{"formula": "UO2 (for O)", "source": "measured", "Frenkel pair formation energy [kcal/mol]": 77}